Measured properties

Gd2O3 (film, as-grown 15 nm sputtered film on Si, mixed cubic and monoclinic, amorphous interfacial oxide layer present) | measured | breakdown field 3.5 MV/cm
SiO2 (amorphous, film, dry thermal oxidation) | measured | breakdown field 9 MV/cm
C (Fd-3m, diamond, single-crystal CVD diamond) | measured | breakdown field 10 MV/cm
PbTiO3 (film, reactively sputtered film) | measured | breakdown field 2.3 MV/cm
SiO2 (amorphous, film, typical passivation layer) | measured | breakdown field 5 MV/cm
SiC (4H) | measured | breakdown field 3.5 MV/cm
SiO2 (amorphous, film, approximate, before forming-gas annealing) | measured | breakdown field 10 MV/cm
BaTiO3 (typical value) | measured | breakdown field 0.05 MV/cm
SiO2 (amorphous, film, typical, plasma-deposited from tetraethoxysilane) | measured | breakdown field 5 MV/cm
SiC (P63mc, 6H, donor doping 3e16 cm-3, along c, 298 K) | measured | breakdown field 3 MV/cm
SiO2 (amorphous, film, rapid thermal oxide grown at 1000 °C, 120 Å thick) | measured | breakdown field 6 MV/cm
SiC (F-43m, 3C, donor doping 3e16 cm-3, 298 K) | measured | breakdown field 1.4 MV/cm